Reported measurements

By experiment, one obtains for TeCl4 (298 K) a standard entropy of 48 cal/(mol K).

Measurements on BaTiO3 (298 K) yield a standard entropy of 25 cal/(mol K).

Measurements on ZnSb (CdSb type, 298 K) yield a standard entropy of 20 cal/(mol K).

By experiment, one obtains for Mn2O3 (bixbyite, 298 K) a standard entropy of 26 cal/(mol K).

By experiment, one obtains for CsI (Pm-3m, CsCl type, 298 K) a standard entropy of 30 cal/(mol K).

Measurements on Be2SiO4 (298 K) yield a standard entropy of 15 cal/(mol K).

Measurements on CrCl3 (298.1 K) yield a standard entropy of 31 cal/(mol K).

By experiment, one obtains for Pb2SO5 (298 K) a standard entropy of 49 cal/(mol K).

By experiment, one obtains for MnCl2 (298 K) a standard entropy of 28 cal/(mol K).

By experiment, one obtains for FeI2 (298 K) a standard entropy of 41 cal/(mol K).

By experiment, one obtains for LiNO3(H2O)3 (298 K) a standard entropy of 53 cal/(mol K).

Measurements on ZnP2 (298 K) yield a standard entropy of 14 cal/(mol K).